In the laboratory, Na2BaTi2(Si2O7)2 (Ima2, at 589 nm, batisite, least principal value) shows a refractive index of 1.727.
In the laboratory, Ag3AsS3 (at 4620 nm, proustite, in the basal plane, 293 K) shows a refractive index of 2.7318.
According to lab measurements, (NH4)2SO4 (at 670.8 nm, mascagnite, greatest principal value) has a refractive index of 1.5297.
In the laboratory, Si2ON2 (amorphous, film) shows a refractive index of 1.84.